CsZnErSe3
Energy gap: 2.63 eV

CdTl2Se4
Energy gap: 0.84 eV